Measured properties

NaCl (Fm-3m, NaCl structure, maximum over indenter orientations and crystal faces) | measured | Knoop hardness 0.2 GPa
BN (F-43m, cubic) | measured | Knoop hardness 44 GPa
C (Fd-3m, (110) face, diamond, Type I, along [001]) | measured | Knoop hardness 105.8 GPa
Al2SiO4F2 (topaz, 100 g load, average) | measured | Knoop hardness 13 GPa
MgAl2O4 (100 gf load, commercial stoichiometric crystals, manufacturer's data) | measured | Knoop hardness 13.5 GPa
B4C | measured | Knoop hardness 27.4 GPa
BN (cubic) | measured | Knoop hardness 47 GPa
TiN (Fm-3m, rocksalt) | measured | Knoop hardness 18 GPa
Si3N4 (ceramic, microhardness, monolithic ceramic) | measured | Knoop hardness 13.4 GPa
SiC (F-43m, zincblende) | measured | Knoop hardness 27 GPa
BN (cubic, load 10 N) | measured | Knoop hardness 40 GPa
GaP | measured | Knoop hardness 9.5 GPa
SiC ((0001) face) | measured | Knoop hardness 25 GPa
BN (polycrystal, cubic) | measured | Knoop hardness 32 GPa
TiB2 (ceramic, 40 N load) | measured | Knoop hardness 16.8 GPa
GaN (P63mc, wurtzite, 300 K) | measured | Knoop hardness 10.8 GPa
Al2O3 (ceramic, 99% alumina) | measured | Knoop hardness 19.6 GPa
C (Fd-3m, diamond, type I diamond) | measured | Knoop hardness 68.6 GPa
W2B5 (hexagonal) | measured | Knoop hardness 24.5 GPa
C (diamond) | measured | Knoop hardness 68.6 GPa
Fe3O4 (magnetite) | measured | Knoop hardness 5.75 GPa
Si3N4 | measured | Knoop hardness 15 GPa
Al2O3 (ceramic, nominal 99.9% Al2O3, 1000 g load, 298 K) | measured | Knoop hardness 15.2 GPa
TiC (Fm-3m, (001) face, rocksalt, along [100], 298 K) | measured | Knoop hardness 19.31 GPa
B4C (ceramic) | measured | Knoop hardness 31 GPa
SiC (ceramic, 2.5 wt% AlN additive, hot pressed 2200 C, mixed polytypes) | measured | Knoop hardness 19.7 GPa
TiN (film) | measured | Knoop hardness 20 GPa